Laboratory data

BeO (ceramic, 99% purity) by measurement -> thermal conductivity 2.4 W/(cm K)
GaN (1e+18 carriers per cm³, n-type, in the basal plane, 298 K) by measurement -> thermal conductivity 2 W/(cm K)
VC (cubic) by measurement -> thermal conductivity 0.25 W/(cm K)
Cr (100 K) by measurement -> thermal conductivity 1.5 W/(cm K)